Reported measurements

Experiment gives Ge (diamond, drift, 300 K) a hole mobility of 1900 cm²/(V s).
Experiment gives Cu2O (film, 3e+13 carriers per cm³, sputtered film annealed at 200 C for 10 h, Hall, 298 K) a hole mobility of 18.5 cm²/(V s).
Experiments find that GaN (weak doping limit, 300 K) has a hole mobility of 30 cm²/(V s).
Experiments find that GaAs (acceptor doping 1e16 cm-3) has a hole mobility of 320 cm²/(V s).
Experiments find that ZnTe (F-43m, zincblende, typical moderately doped material, 300 K) has a hole mobility of 50 cm²/(V s).
Experiments find that Si (relatively pure, 300 K) has a hole mobility of 500 cm²/(V s).
Experiment gives Ge (film, 5e+16 carriers per cm³, as-deposited sputter epitaxy film on Si, p-type from defects, dislocated, Hall) a hole mobility of 300 cm²/(V s).
Experiment gives HgBr0.5I1.5 a hole mobility of 0.01 cm²/(V s).